Reported measurements

[experimental] GaN (P63mc, wurtzite, along c, 600 K): linear thermal expansion coefficient = 5.25 10⁻⁶/K
[experimental] ZnGeP2 (along c): linear thermal expansion coefficient = 5 10⁻⁶/K
[experimental] Al2O3 (polycrystal, 300 to 1588 K): linear thermal expansion coefficient = 9.4 10⁻⁶/K
[experimental] Rh: linear thermal expansion coefficient = 7.74 10⁻⁶/K
[experimental] InAs (cubic): linear thermal expansion coefficient = 4 10⁻⁶/K
[experimental] Al2O3 (ceramic, packaging ceramic, density 3.6 g/cm3): linear thermal expansion coefficient = 6.9 10⁻⁶/K
[experimental] Ce0.1Zr0.9O2 (powder, tetragonal, along a, 573 K): linear thermal expansion coefficient = 9.5 10⁻⁶/K
[experimental] BeO (average of several literature sources, 373 K): linear thermal expansion coefficient = 6 10⁻⁶/K
[experimental] WC (ceramic): linear thermal expansion coefficient = 3.4 10⁻⁶/K
[experimental] Al2TiO5 (pseudobrookite, Cmcm setting, along c, 293 to 793 K): linear thermal expansion coefficient = 20.1 10⁻⁶/K
[experimental] RbBr (300 K): linear thermal expansion coefficient = 37.7 10⁻⁶/K
[experimental] Ge (cubic, average): linear thermal expansion coefficient = 6.2 10⁻⁶/K